When Pt (bonding wire) is measured, the Young's modulus is 157 GPa.

Researchers measured C (diamond, natural) and found that its Young's modulus is 1080 GPa.

Researchers measured Dy (low reliability) and found that its Young's modulus is 63.1 GPa.

When Si3N4 (ceramic, commercial dense grade N600A, 293 K) is measured, the Young's modulus is 285 GPa.

When Si3N4 (ceramic, hot-pressed, 1273 K) is measured, the Young's modulus is 275 GPa.

Researchers measured Mg and found that its Young's modulus is 48 GPa.

Researchers measured Fe78Si9B13 (amorphous, film, dc magnetron sputtered) and found that its Young's modulus is 170 GPa.

Researchers measured Si3N4 and found that its Young's modulus is 360 GPa.

When ZrC (ceramic, typical value) is measured, the Young's modulus is 400 GPa.

Researchers measured Ni (film, electroplated thin film) and found that its Young's modulus is 210 GPa.

Researchers measured Au (Fm-3m, fcc, approximate) and found that its Young's modulus is 80 GPa.

Researchers measured MgO (whisker) and found that its Young's modulus is 310 GPa.

Researchers measured Ir and found that its Young's modulus is 516 GPa.

Researchers measured SiO2 (amorphous, fused silica, fibre) and found that its Young's modulus is 72 GPa.

Researchers measured C (Fd-3m, diamond, CVD) and found that its Young's modulus is 1143 GPa.

When Mo (Im-3m, bcc) is measured, the Young's modulus is 336 GPa.

When C (Fd-3m, diamond, average over directions) is measured, the Young's modulus is 1143 GPa.

Researchers measured MgO (whisker, along fibre axis) and found that its Young's modulus is 304.01 GPa.

When Al2O3 (ceramic, under 1% porosity) is measured, the Young's modulus is 400 GPa.

Researchers measured Ti (P63/mmc, α hcp) and found that its Young's modulus is 114 GPa.

When C (Fd-3m, diamond, 298 K) is measured, the Young's modulus is 1039 GPa.

When CaF2 (polycrystal, conventional grain size) is measured, the Young's modulus is 111 GPa.

When CaCO3 (aragonite) is measured, the Young's modulus is 92.6 GPa.

When Al2O3 (ceramic, engineering ceramic, tensile, 298 K) is measured, the Young's modulus is 380 GPa.

When Ru (P63/mmc, close-packed hexagonal, 293 K) is measured, the Young's modulus is 476 GPa.

When Pd is measured, the Young's modulus is 117.68 GPa.

Researchers measured BeO (P63mc, wurtzite) and found that its Young's modulus is 392 GPa.

Researchers measured Ti (hexagonal) and found that its Young's modulus is 102.97 GPa.

When KAlSi3O8 (orthoclase, natural mineral) is measured, the Young's modulus is 63 GPa.

When Cu3Sn is measured, the Young's modulus is 132 GPa.

When Al2O3 (R-3c, ceramic, dense, fine-grained) is measured, the Young's modulus is 400 GPa.

When LaPO4 (monazite) is measured, the Young's modulus is 133 GPa.